Laboratory data

formula & method & exciton binding energy [meV] \\
\hline
GaAs (bulk) & experiment & 4.2 \\
CdSe (bulk exciton Rydberg) & experiment & 15 \\
InSb (F-43m, zincblende) & experiment & 0.5 \\
AgBr (indirect exciton, 1.8 K) & experiment & 28 \\
Ge (indirect free exciton, 4.2 K) & experiment & 4.15 \\
AgBr (indirect exciton, n=1) & experiment & 28 \\
C (diamond) & experiment & 80 \\
CdTe (F-43m, zincblende, exciton Rydberg) & experiment & 10 \\
GaAs (4/3 of measured 1s-2s splitting) & experiment & 4.2 \\
ZnO (P63mc, wurtzite, A exciton, 6 K) & experiment & 63.1 \\
GaN (P63mc, wurtzite, A exciton) & experiment & 25.2 \\
CdS (P63mc, wurtzite, A and B excitons) & experiment & 27.4 \\
Si (exciton Rydberg energy) & experiment & 15 \\
CsPbBr3 (bulk, approximate) & experiment & 40 \\
CdSe (B exciton) & experiment & 16 \\
AgCl (free exciton) & experiment & 23 \\
Si & experiment & 14.5 \\
BN (hBN) & experiment & 149 \\
GaN (P63mc, wurtzite, C exciton) & experiment & 22.4 \\
MgO (Fm-3m, rocksalt) & experiment & 140 \\
ZnSe (ground-state exciton effective Rydberg) & experiment & 19 \\
BiI3 & experiment & 180 \\
GaAs (low temperature) & experiment & 4.7 \\
Ge (indirect exciton, ±3/2 state) & experiment & 4.15 \\
GaN & experiment & 25 \\
Mg0.36Zn0.64O (film, B exciton, independent of Mg content, 298 K) & experiment & 51.5 \\
Cu2O (yellow series, from fit to n ≥ 2 lines, 2 K) & experiment & 96.7 \\
TlCl (free exciton at direct gap) & experiment & 11 \\
GaN (P63mc, wurtzite, B exciton) & experiment & 25.3 \\
GaN (298 K) & experiment & 26 \\
CuCl (γ) & experiment & 190 \\
TlCl & experiment & 11 \\